Experiments find that YBa2Cu3O7 (ceramic, orthorhombic distorted perovskite, oxygen content 7-y, y not determined; sintered in O2) has a unit cell of a = 3.82 Å, b = 3.89 Å, c = 11.68 Å.